Laboratory data

Y2.9Ce0.1Fe5O12 (Ia-3d, powder, garnet, Fe at octahedral 16a site, from recoil-free fraction) was studied experimentally, and its Debye temperature equals 353 K. As measured, ZnSnAs2 (from lattice thermal conductivity and specific heat near 4 K) is found to have a Debye temperature of 271 K. Nd (low-temperature limit) was studied experimentally, and its Debye temperature equals 163 K. As measured, Os (hcp, calorimetric, 0 K) is found to have a Debye temperature of 500 K. As measured, Si (low-temperature limit, from T^3 law, calorimetric) is found to have a Debye temperature of 640 K. As measured, Cd (hexagonal) is found to have a Debye temperature of 190 K. Na0.62CoO2 (calorimetric) was studied experimentally, and its Debye temperature equals 562 K. As measured, FeS2 (Pa-3, pyrite, Debye fit to specific heat over the temperature range, calorimetric, 22 to 57 K) is found to have a Debye temperature of 645 K. As measured, Pd2Si (from fit to resistivity curve, along c, resistivity) is found to have a Debye temperature of 200 K. C (diamond) was studied experimentally, and its Debye temperature equals 2250 K. KI (Fm-3m, rocksalt, low-temperature limit, calorimetric) was studied experimentally, and its Debye temperature equals 132 K. Ag (measured at about half the Debye temperature) was studied experimentally, and its Debye temperature equals 225 K. As measured, InSb (low-temperature limit, calorimetric) is found to have a Debye temperature of 206 K. As measured, KCl (Fm-3m, rock salt, from room-temperature elastic constants, Hill average, elastic, 298 K) is found to have a Debye temperature of 231.3 K. TlCl (from elastic constants, elastic) was studied experimentally, and its Debye temperature equals 125 K. As measured, UIr2 (Fd-3m, polycrystal, MgCu2 type, calorimetric) is found to have a Debye temperature of 227 K.